Values from experiment

composition	reflectance (lab-measured) [%]
Cu9Fe8S16 (I-43m, at 540 nm, talnakhite)	39.4
ZnS (F-43m, at 150 nm, cubic)	29
Fe (at 700 nm, polished surface, 293 K)	60
FeO(OH) (Cmc21, at 589 nm, lepidocrocite, γ, minimum over polarisation)	10.7
PbHgCu3BiSe5 (at 580 nm, petrovicite, R1, polished section)	45.1
Cu (film, at 617 nm)	89.9
Rh (film, at 650 nm)	79.7
MnS (Fm-3m, at 400 nm, alabandite)	30.9